SrO (possibly off-stoichiometric, for Sr) was studied experimentally, and its activation energy of diffusion equals 2 eV.

As measured, Cu (fcc, for Cu) is found to have an activation energy of diffusion of 2.07 eV.

InSb (average D, high concentration, for Cd) was studied experimentally, and its activation energy of diffusion equals 1.2 eV.

As measured, SiC (P63mc, 6H, for B, 1873 to 2823 K) is found to have an activation energy of diffusion of 5.1 eV.